Reported measurements

Task: give the experimental result for SiO2 (quartz, whisker, tensile along whisker axis).
Answer: Young's modulus 76 GPa

Task: give the experimental result for C (graphite, whisker, along its axis).
Answer: Young's modulus 980 GPa

Task: give the experimental result for Mo (99.9% purity).
Answer: Young's modulus 345 GPa

Task: give the experimental result for Se (helical chain, along c, 300 K).
Answer: Young's modulus 51 GPa

Task: give the experimental result for Al2O3 (ceramic, 3% porosity).
Answer: Young's modulus 377 GPa

Task: give the experimental result for Si (along [111], 300 K).
Answer: Young's modulus 188 GPa

Q: What Young's modulus has been measured for B (amorphous, vapour-deposited fibre on 12 um tungsten wire core)?
A: 379 GPa.

Q: What Young's modulus has been measured for Ti (P63/mmc, α, hexagonal close-packed, 298 K)?
A: 115 GPa.

Task: give the experimental result for B4C (fiber).
Answer: Young's modulus 483 GPa

Q: What Young's modulus has been measured for Ni (fcc, 298 K)?
A: 200 GPa.

Q: What Young's modulus has been measured for Ti (commercially pure, grade 2, 673 K)?
A: 77 GPa.

Q: What Young's modulus has been measured for Ti0.5Zr0.3Ta0.2 (polycrystal, β, solution-treated at 1173 K, 298 K)?
A: 86 GPa.